Be (mean, mostly over 0-100 C) | lab-measured | linear thermal expansion coefficient 12 10⁻⁶/K
Os (P63/mmc, hcp, 298 to 873 K) | lab-measured | linear thermal expansion coefficient 5.6 10⁻⁶/K
Zn (room temperature or 0-100 C mean) | lab-measured | linear thermal expansion coefficient 26 10⁻⁶/K
ZnSe (CVD material, 163 K) | lab-measured | linear thermal expansion coefficient 5.6 10⁻⁶/K